| compound | linear thermal expansion coefficient [10⁻⁶/K], experimental |
|---|---|
| CaCO3 (aragonite, along c, 293 to 673 K) | 35 |
| Al2O3 (sapphire, in the basal plane, 800 K) | 8.3 |
| Fe (α, bcc, 273 to 373 K) | 11 |
| TlCl (288 to 333 K) | 55 |
| Ag (fcc, 273 to 773 K) | 21 |
| Cu (220 K) | 16 |
| Al2O3 (α, lightly Cr-doped (ruby), in the basal plane, 293 to 373 K) | 5.4 |
| CuO (293 to 973 K) | 6.5 |